Experimental results

compound & method & spontaneous polarisation [μC/cm²] \\
\hline
HCl (solid, 83 K) & experiment & 1.2 \\
Bi4Ti3O12 (approximate, along c) & experiment & 4 \\
K2Sr9Nb20O60 (tetragonal potassium tungsten bronze, along c) & experiment & 24 \\
LiNbO3 (stoichiometric, along c, 300 K) & experiment & 70 \\
BaTiO3 (along polar axis, well below Curie temperature, along c) & experiment & 26 \\
Pb0.94La0.06(Zr0.65Ti0.35)0.985O3 (ceramic, rhombohedral perovskite, single-domain spontaneous value, not remanent) & experiment & 45 \\
PbTa2O6 (tungsten bronze type, 298 K) & experiment & 10 \\
K5Sr22Nb51O152 (tetragonal tungsten bronze, along c, 295 K) & experiment & 25 \\
BaTiO3 (either room-temperature or maximum value) & experiment & 26 \\
Ba6Ti2Nb8O30 (along c) & experiment & 22 \\
SbSI (ferroelectric orthorhombic, along c) & experiment & 25 \\
Ba2NaNb5O15 (orthorhombic, tungsten bronze type, along c) & experiment & 40 \\
KNbO3 (near the Curie point) & experiment & 26 \\
Bi4Ti3O12 (Aurivillius layered perovskite, along a) & experiment & 50 \\
LiTaO3 (R3c, congruent composition, along c) & experiment & 60 \\
KH2AsO4 (either room-temperature or maximum value) & experiment & 5 \\
KH2AsO4 (below Curie temperature) & experiment & 5 \\
LiCu2O2 (Pnma, approximate maximum, spin-spiral induced) & experiment & 0.0008 \\
NaNO2 (maximum value) & experiment & 11.5 \\
BaTiO3 (perovskite, may be a minimum value from hysteresis loops, 296 K) & experiment & 26 \\
KH2PO4 (96 K) & experiment & 5.3 \\
Ba4.35Na1.65Nb9.65Ti0.35O30 (along c, 298 K) & experiment & 34 \\
BiFeO3 (film, monoclinic, 70 nm thick, pulsed laser deposition) & experiment & 60 \\
KH2PO4 & experiment & 5 \\